Hg (solid) | measured | heat of fusion 2.322 kJ/mol
Mg | measured | heat of fusion 8.954 kJ/mol
Pu | measured | heat of fusion 2.824 kJ/mol
CaI2 | measured | heat of fusion 41.84 kJ/mol
Hg (R-3m, A10) | measured | heat of fusion 2.3 kJ/mol
Ca | measured | heat of fusion 8.95 kJ/mol
GaP (F-43m, zincblende) | measured | heat of fusion 123.8 kJ/mol
GdCl3 | measured | heat of fusion 40.58 kJ/mol
WO3 | measured | heat of fusion 73.4 kJ/mol
KNO3 | measured | heat of fusion 9.89 kJ/mol
U | measured | heat of fusion 8.519 kJ/mol
CdCl2 | measured | heat of fusion 30.1 kJ/mol